HfO2 (monoclinic) | lab-measured | monoclinic angle β 99.18 °